Measured properties

| formula | thermal conductivity [W/(m K)], experimental |
|---|---|
| Si3N4 (ceramic, approximate, typical ceramic with sintering aids) | 30 |
| Sn (293 K) | 66 |
| NaAl11O17 (ceramic, beta alumina, nominal composition, 300 K) | 3 |
| Sm2Zr2O7 (ceramic, pyrochlore, above 400 C) | 1.6 |
| SrY4(SiO4)3O (undoped host) | 2.8 |
| Al2O3 (sapphire, 100 K) | 418 |
| SiC (ceramic, 2 wt% AlN additive, 298 K) | 80 |
| V (1273 K) | 44 |
| GdVO4 (I41/amd, zircon type, along a) | 10 |
| Si3N4 (ceramic, β, typical recommended value, 298 K) | 28 |
| Fe0.592Ni0.408 (323 K) | 14 |
| Mg2SiO4 (ceramic, forsterite, sintered, 4-12% porosity, 1273 K) | 2.1 |
| Pt (fcc, 293 K) | 69 |
| Mo (477 K) | 125 |
| WC | 126 |
| Nb4AlC3 (P63/mmc, ceramic, Ti4AlN3 type, total, from linear fit to data, 1500 K) | 21 |
| Au (film, 1000 nm film, in-plane, converted from diffusivity using bulk heat capacity, 298 K) | 292 |
| Si3N4 (ceramic, engine ceramic) | 21 |
| MoSi2 (ceramic, about 93% dense, 1000 K) | 21 |
| Mn | 7.8 |
| Mo (polycrystal, 200 K) | 148 |
| Al2O3 (sapphire, 298 K) | 34 |
| Al2O3 (sapphire, in the basal plane) | 30 |
| Er2Zr2O7 (1073 K) | 1.5 |
| TiO2 (ceramic, 3-7% porosity, 373 K) | 6.3 |
| BN (F-43m, c-BN (zincblende)) | 700 |
| MgO (300 K) | 59 |
| Cu0.58Ni0.42 (373 K) | 27 |
| Rh (400 K) | 146 |
| Al2SiO5 (kyanite, along c, 422 K) | 13 |
| CsBr (298 K) | 0.85 |
| Mo (1473 K) | 92 |